Laboratory data

When FePO4(H2O)2 (at 589 nm, least principal value) is measured, the refractive index is 1.7.
Researchers measured LiKSO4 (at 546 nm, hexagonal 6, in the basal plane) and found that its refractive index is 1.5.
Researchers measured AlPO4 (at 2000 nm, rhombohedral, in the basal plane, 298 K) and found that its refractive index is 1.5.
When SiO2 (at 632 nm, quartz, along c) is measured, the refractive index is 1.6.
When Pb(AlO2)2 (at 589 nm, middle principal value) is measured, the refractive index is 1.9.
Researchers measured SrSO4 (at 687 nm, celestine, greatest principal value, 291 K) and found that its refractive index is 1.6.
When Pb2SnO4 (at 589 nm, tetragonal, in the basal plane) is measured, the refractive index is 2.3.
When Ca3Si3O9(H2O) (at 589 nm, xonotlite, greatest principal value) is measured, the refractive index is 1.6.
Researchers measured TiO2 (film, at 640 nm, ALD film, 60 nm thick, 378 K) and found that its refractive index is 2.4.
Researchers measured GeO2 (at 589 nm, quartz, least principal value) and found that its refractive index is 1.7.
Researchers measured Ca4Si2O6(OH)2(CO3) (at 589 nm, fukalite, greatest principal value) and found that its refractive index is 1.6.
Researchers measured ZrSiO4 (I41/amd, at 589 nm, zircon, along c) and found that its refractive index is 2.
Researchers measured Pb9Cu8Ag3Cl21(OH)16(H2O) (I4/mmm, at 589 nm, boleite, in the basal plane) and found that its refractive index is 2.
Researchers measured Ca0.95Na0.05Al1.95Si2.05O8 (at 589 nm, anorthite, triclinic, greatest principal value) and found that its refractive index is 1.6.
When Na3SrPO4CO3 (at 589 nm, least principal value) is measured, the refractive index is 1.5.
When CaAl2O4 (at 589 nm, monoclinic, greatest principal value) is measured, the refractive index is 1.7.
Researchers measured Cu (film, at 200 nm, evaporated) and found that its refractive index is 0.94.
When SiO2 (film, approximate, at midpoint of transparency range) is measured, the refractive index is 1.5.
Researchers measured Rh (at 619.9 nm) and found that its refractive index is 2.1.
Researchers measured Mg2(CO3)(OH)2(H2O)3 (C2/m, at 589 nm, artinite, greatest principal value) and found that its refractive index is 1.6.
When Ca2Al2SiO7 (at 589 nm, tetragonal, along c) is measured, the refractive index is 1.7.
When Na4P2O7(H2O)10 (at 589 nm, monoclinic, middle principal value) is measured, the refractive index is 1.5.
When InAs (at 10000 nm, cubic) is measured, the refractive index is 3.4.
When Ge (static (long-wavelength) value) is measured, the refractive index is 4.